Reported measurements

Task: give the experimental result for Ti0.994Ta0.006O1.977N0.023 (I41/amd, film, anatase, sputtered, grown at 400 C).
Answer: optical gap 3.07 eV

Task: give the experimental result for Se (amorphous, film, evaporated, as-deposited, Tauc plot).
Answer: optical gap 1.95 eV

Task: give the experimental result for Hg2.4In0.4Te3 (20 mol% In2Te3 in Hg3Te3).
Answer: optical gap 0.35 eV

Q: What optical gap has been measured for GaAs (cubic, direct)?
A: 1.43 eV.

Q: What optical gap has been measured for NaEr(MoO4)2 (ceramic, tetragonal, diffuse reflectance)?
A: 3.69 eV.

Q: What optical gap has been measured for CdO (film, spray pyrolysis, 50 mL solution, Tauc plot)?
A: 2.0 eV.

Q: What optical gap has been measured for SnO2 (film, undoped)?
A: 3.97 eV.

Q: What optical gap has been measured for CdO (film, direct, chemical bath film annealed at 200 C, Tauc plot)?
A: 2.03 eV.

Task: give the experimental result for Mg0.30Zn0.70O (P63mc, film, wurtzite, RF magnetron sputtered, optical transmission absorption edge).
Answer: optical gap 3.96 eV

Q: What optical gap has been measured for SbSeI (light polarised E perpendicular to c, in the basal plane)?
A: 1.68 eV.

Q: What optical gap has been measured for Pb4S3I2 (orthorhombic, indirect transition; high-pressure phase, quenched)?
A: 1.65 eV.

Q: What optical gap has been measured for Ba0.7Sr0.3TiO3 (film, perovskite, direct allowed, [111]-oriented epitaxial film on MgO, transmission)?
A: 3.55 eV.

Q: What optical gap has been measured for ZnO (film, undoped, absorption edge, reference film of Li-doping series)?
A: 3.36 eV.

Task: give the experimental result for As2Te3 (amorphous, Tauc gap, 298 K).
Answer: optical gap 0.83 eV

Task: give the experimental result for CdTe (F-43m, film, zincblende, direct allowed, flash evaporated, substrate at 250 C, Tauc plot).
Answer: optical gap 1.49 eV

Task: give the experimental result for CdS (film, chemical bath deposited on glass).
Answer: optical gap 2.37 eV